Measured properties

By experiment, one obtains for Na2CoGeO4 (orthorhombic, along [010]) a longitudinal speed of sound of 5260 m/s.